Na2MoF6 (Na2SnF6 type) by measurement -> monoclinic angle β 117.9 °
Ba3PbBi6Se13 (monoclinic, 168 K) by measurement -> monoclinic angle β 90.861 °